Values from experiment

Q: What resistivity has been measured for Al (printed as conductivity, 293 K)?
A: 2.621 μΩ cm.

Task: give the experimental result for WSi2 (film, silicide formed by reaction at 850 C).
Answer: resistivity 24 μΩ cm

Q: What resistivity has been measured for Fe80B20 (amorphous, 298 K)?
A: 120 μΩ cm.

Task: give the experimental result for W0.99Al0.01 (film, sputtered 500 A thick film, annealed at 800 C, thin-film effect).
Answer: resistivity 60 μΩ cm